Experimental results

[experimental] GdAg0.5In0.5: magnetic order = ferromagnetic
[experimental] Pt3Fe (ordered stoichiometric alloy): magnetic order = antiferromagnetic
[experimental] MnCo0.53Fe0.47P (Pnma, TiNiSi type, becomes ferromagnetic near room temperature): magnetic order = antiferromagnetic
[experimental] MnSb2S4 (C2/m, monoclinic, incommensurate helical, proper-screw type): magnetic order = antiferromagnetic